Values from experiment

- SiC (P63mc, 6H, doping 2e18 cm-3, 293 K): thermal conductivity (experimental) 3.2 W/(cm K)
- Tb (α, 298 K): thermal conductivity (experimental) 0.111 W/(cm K)
- K (Im-3m, bcc, 298 K): thermal conductivity (experimental) 0.99 W/(cm K)
- Si (Fd-3m, diamond, 300 K): thermal conductivity (experimental) 1.313 W/(cm K)
- TiB2 (hexagonal): thermal conductivity (experimental) 0.66 W/(cm K)
- GaAs (undoped, approximate, 300 K): thermal conductivity (experimental) 0.55 W/(cm K)
- SiC (F-43m, beta (3C), along [111], 2273 K): thermal conductivity (experimental) 0.125 W/(cm K)
- GaN (approximate value): thermal conductivity (experimental) 2 W/(cm K)
- Mo (provisional value, 273.2 K): thermal conductivity (experimental) 1.39 W/(cm K)
- Ag (fcc, 283 to 373 K): thermal conductivity (experimental) 4.187 W/(cm K)
- CuTlSe2 (I-42d, chalcopyrite): thermal conductivity (experimental) 0.028 W/(cm K)
- Ca10(PO4)6(OH)2 (P63/m, ceramic, hydroxyapatite): thermal conductivity (experimental) 0.013 W/(cm K)
- B (β-rhombohedral): thermal conductivity (experimental) 0.27 W/(cm K)
- Al2O3 (R-3c, sapphire, 90 K): thermal conductivity (experimental) 6.4 W/(cm K)
- InAs (total, n-type, 1023 K): thermal conductivity (experimental) 0.075 W/(cm K)
- BN (hexagonal, CVD material, 473 K): thermal conductivity (experimental) 0.8 W/(cm K)
- Ge: thermal conductivity (experimental) 0.636 W/(cm K)
- Se (amorphous, 300 K): thermal conductivity (experimental) 0.0052 W/(cm K)
- V (500 K): thermal conductivity (experimental) 0.33 W/(cm K)
- Cu (1000 K): thermal conductivity (experimental) 3.56 W/(cm K)
- Mo: thermal conductivity (experimental) 1.48 W/(cm K)
- Ni (at least 99.9% pure, 1400 K): thermal conductivity (experimental) 0.804 W/(cm K)
- CaO (ceramic, 91% dense (8.75% porosity), 1273.2 K): thermal conductivity (experimental) 0.0711 W/(cm K)
- B12As2 (298 K): thermal conductivity (experimental) 1.2 W/(cm K)